Experimental results

FeAsS (P21/c, at 580 nm, arsenopyrite, R2, polarised, polished section) was studied experimentally, and its reflectance equals 51.3 %.

Al (film, at 650 nm, freshly evaporated opaque coating) was studied experimentally, and its reflectance equals 87 %.

Bi2Te3 (at 486 nm, tellurobismuthite) was studied experimentally, and its reflectance equals 61.5 %.

As measured, Pt (at 9000 nm, electrolytic, polished) is found to have a reflectance of 95.4 %.

AuAgTe4 (P2/c, at 580 nm, sylvanite, in air, minimum reflectance Rp, least principal value) was studied experimentally, and its reflectance equals 45.5 %.

As measured, Cu2Pd3Se4 (P21/c, at 470 nm, jagueite, R1, in air) is found to have a reflectance of 41 %.

As measured, Au (at 589 nm, native gold) is found to have a reflectance of 83.4 %.

As measured, Pd9Te4 (P21/c, at 580 nm, telluropalladinite, polished section) is found to have a reflectance of 52.6 %.

Ag0.961Al0.039 (film, at 255 nm, α, 298 K) was studied experimentally, and its reflectance equals 28 %.

SnS (Pnma, at 580 nm, herzenbergite, R1, lower of two polarisations) was studied experimentally, and its reflectance equals 41.4 %.

Ag (at 193 nm) was studied experimentally, and its reflectance equals 25 %.

As measured, UO2 (at 600 nm, uraninite, natural mineral, mean value, in air) is found to have a reflectance of 13.9 %.